Experimental results

Si3N4 (β, 1273 K) | experimental | linear thermal expansion coefficient 3.1 10⁻⁶/K
Se (P3121, trigonal, along c, 300 K) | experimental | linear thermal expansion coefficient -13 10⁻⁶/K
S (313 K) | experimental | linear thermal expansion coefficient 64 10⁻⁶/K
Be (along c, 900 K) | experimental | linear thermal expansion coefficient 16 10⁻⁶/K
Cd (hexagonal, along c, 293 to 373 K) | experimental | linear thermal expansion coefficient 53 10⁻⁶/K
Re (8 K) | experimental | linear thermal expansion coefficient 0.011 10⁻⁶/K
AgCl (698 K) | experimental | linear thermal expansion coefficient 70 10⁻⁶/K
SiO2 (amorphous, fused quartz, 233 to 273 K) | experimental | linear thermal expansion coefficient 0.31 10⁻⁶/K
InSb (negative minimum of expansion, 30 K) | experimental | linear thermal expansion coefficient -1.6 10⁻⁶/K
Y2Mo3O12 (Pbcn, powder, orthorhombic, 20 to 450 K) | experimental | linear thermal expansion coefficient -9 10⁻⁶/K
Sn (tetragonal, 294 K) | experimental | linear thermal expansion coefficient 23 10⁻⁶/K
TiB2 (ceramic, approximate) | experimental | linear thermal expansion coefficient 6.5 10⁻⁶/K
Ge (548 K) | experimental | linear thermal expansion coefficient 7.5 10⁻⁶/K
Al(OH)3 (direction of maximum expansion, along -40 deg to [001]) | experimental | linear thermal expansion coefficient 38 10⁻⁶/K
Pr2Ni0.8Cu0.2O4 (ceramic, apparent average in air, oxygen-nonstoichiometric, 1030 to 1150 K) | experimental | linear thermal expansion coefficient 18 10⁻⁶/K
Sb (room temperature or 0-100 C mean) | experimental | linear thermal expansion coefficient 12 10⁻⁶/K